Experimental results

Measurements on Nb2Pd0.71Se5 yield a unit cell of a = 12.788 Å, b = 3.391 Å, c = 15.416 Å.

Measurements on GdBa2Cu3O6.06 (P4/mmm, tetragonal, 10 K) yield a unit cell of a = 3.872 Å, c = 11.807 Å.

By experiment, one obtains for CdLa (cubic) a unit cell of a = 3.908 Å.

Measurements on PaC (Fm-3m, NaCl type) yield a unit cell of a = 5.067 Å.

By experiment, one obtains for MnF2 (tetragonal cell) a unit cell of a = 4.87 Å, c = 3.31 Å.

Measurements on CoTi1.5O4 (Fd-3m, spinel) yield a unit cell of a = 8.404 Å.

Measurements on Te (trigonal (A8)) yield a unit cell of a = 4.457 Å, c = 5.927 Å.

By experiment, one obtains for SeCl4 (monoclinic) a unit cell of a = 16.46 Å, b = 9.73 Å, c = 14.93 Å.

By experiment, one obtains for Zr0.1Rh0.9 (Rh solid solution, quenched from 1600 C) a unit cell of a = 3.84 Å.

By experiment, one obtains for KCuFeS2 a unit cell of a = 3.837 Å, c = 13.384 Å.

By experiment, one obtains for Dy2.333Pb0.5S4 (cubic) a unit cell of a = 8.406 Å.

Measurements on La0.6Sr0.4Fe0.1Mn0.9O3 (R-3c, powder, rhombohedral perovskite) yield a unit cell of a = 5.492 Å, c = 13.362 Å.